Reported measurements

Cd by measurement -> heat of fusion 6.1 kJ/mol
Mg by measurement -> heat of fusion 8.71 kJ/mol
K2WO4 by measurement -> heat of fusion 30.7 kJ/mol
KOH by measurement -> heat of fusion 7.9 kJ/mol
Cs2MoO4 by measurement -> heat of fusion 31.8 kJ/mol
Au (cubic) by measurement -> heat of fusion 12.36 kJ/mol
Fe0.95O by measurement -> heat of fusion 31 kJ/mol
KBO2 by measurement -> heat of fusion 31 kJ/mol